Experimental results

Task: give the experimental result for Ga (along c, 293 K).
Answer: resistivity 55.3 μΩ cm

Q: What resistivity has been measured for W (1473 K)?
A: 40 μΩ cm.

Q: What resistivity has been measured for Pr (ideal, residual resistivity subtracted, 250 K)?
A: 61 μΩ cm.

Q: What resistivity has been measured for Bi2Sr2CaCu2O8 (Tc 86 K, in the basal plane, 300 K)?
A: 417 μΩ cm.

Q: What resistivity has been measured for ZrC (11.62 wt% carbon, 298 K)?
A: 50 μΩ cm.

Task: give the experimental result for Bi (273 K).
Answer: resistivity 106.2 μΩ cm

Task: give the experimental result for Mo (wire, 293 K).
Answer: resistivity 5.6 μΩ cm

Task: give the experimental result for ZrB2 (293 K).
Answer: resistivity 7 μΩ cm

Q: What resistivity has been measured for Tc (293 K)?
A: 14 μΩ cm.

Task: give the experimental result for Cu0.52Ni0.48 (291 K).
Answer: resistivity 50.3 μΩ cm

Task: give the experimental result for K.
Answer: resistivity 6.2 μΩ cm

Task: give the experimental result for ThC (cubic).
Answer: resistivity 25 μΩ cm

Task: give the experimental result for Ni0.45Fe0.55 (film, electroplated).
Answer: resistivity 48 μΩ cm

Task: give the experimental result for Pt0.552Rh0.448 (293 K).
Answer: resistivity 20 μΩ cm

Task: give the experimental result for K (ideal, residual resistivity subtracted, 80 K).
Answer: resistivity 1.389 μΩ cm

Q: What resistivity has been measured for Al (293 K)?
A: 2.665 μΩ cm.

Task: give the experimental result for Cu (99.9+ purity).
Answer: resistivity 1.7 μΩ cm

Task: give the experimental result for Pb (fcc, 293 K).
Answer: resistivity 20.6 μΩ cm

Q: What resistivity has been measured for Ir (Fm-3m, fcc, 273 K)?
A: 5.3 μΩ cm.

Task: give the experimental result for WSi2 (film, approximate; cosputtered alloy, sintered at 1000 C).
Answer: resistivity 70 μΩ cm

Task: give the experimental result for Au0.744Cu0.256 (formula converted from nominal weight percent).
Answer: resistivity 10.8 μΩ cm

Q: What resistivity has been measured for Ta2C (β, hexagonal)?
A: 40 μΩ cm.

Task: give the experimental result for Pt (Fm-3m, fcc, ideal resistivity, impurity part subtracted, 273.15 K).
Answer: resistivity 9.81 μΩ cm

Task: give the experimental result for W (1273 K).
Answer: resistivity 32 μΩ cm